Laboratory data

## NaIrF6 (for Ir, 298 K)
Experimental results
effective paramagnetic moment: 1.23 μB

## Sm2(SO4)3 (from susceptibility at T, not Curie-Weiss fit, for Sm, 293 K)
Experimental results
effective paramagnetic moment: 1.58 μB

## KOsF6 (for Os, 300 K)
Experimental results
effective paramagnetic moment: 3.34 μB

## MnSi (P213, B20, Curie-Weiss fit, paramagnetic phase, for Mn)
Experimental results
effective paramagnetic moment: 2.2 μB

## CeRhSn (P-62m, polycrystal, ZrNiAl type, preferentially oriented grains, fit above 100 K, for Ce, along c)
Experimental results
effective paramagnetic moment: 1.47 μB

## K3CoF6 (high-spin Co(III), for Co)
Experimental results
effective paramagnetic moment: 5.63 μB

## Gd (for Gd)
Experimental results
effective paramagnetic moment: 7.97 μB

## K2Cu(SO4)2(H2O)6 (perpendicular component, anisotropic, for Cu, along perpendicular to tetragonal axis of Cu complex, 300 K)
Experimental results
effective paramagnetic moment: 1.81 μB

## NpBe13 (Fm-3c, NaZn13 type, approximate, for Np)
Experimental results
effective paramagnetic moment: 2.7 μB

## V4O7 (between Neel temperature and metal-insulator transition, for V)
Experimental results
effective paramagnetic moment: 0.699 μB

## Ho (for Ho)
Experimental results
effective paramagnetic moment: 10.9 μB

## ErCoSi2 (Cmcm, CeNiSi2 type, for Er)
Experimental results
effective paramagnetic moment: 9.6 μB